Experimental results

As measured, Pb is found to have a melting point of 600.1 K. CdBr2 (hexagonal) was studied experimentally, and its melting point equals 841 K. P (P4, form III) was studied experimentally, and its melting point equals 317.3 K. As measured, ZrN is found to have a melting point of 3255 K. KHSO4 was studied experimentally, and its melting point equals 488 K. U0.8Pu0.2O2 was studied experimentally, and its melting point equals 3023 K. As measured, K (Im-3m, bcc) is found to have a melting point of 336 K. N (β, hexagonal) was studied experimentally, and its melting point equals 63.3 K.